Values from experiment

In the laboratory, EuB6 (equals c12/(c11+c12), not polycrystal average, along [100], 200 K) shows a Poisson's ratio of 0.092.

In the laboratory, Na (Im-3m, polycrystal, bcc, derived from measured elastic moduli) shows a Poisson's ratio of 0.32.

According to lab measurements, Zr (P63/mmc, polycrystal, α, hcp) has a Poisson's ratio of 0.33.

In the laboratory, Mg shows a Poisson's ratio of 0.33.

According to lab measurements, Si (film, polycrystalline film, 296 K) has a Poisson's ratio of 0.22.

According to lab measurements, HgTe (Hill average from single-crystal stiffnesses, 290 K) has a Poisson's ratio of 0.35.

In the laboratory, CaF2 (adiabatic, Hill average of single-crystal elastic constants, 298 K) shows a Poisson's ratio of 0.283.

According to lab measurements, CaMg(CO3)2 (trigonal, Hill average of single-crystal stiffnesses, 298 K) has a Poisson's ratio of 0.292.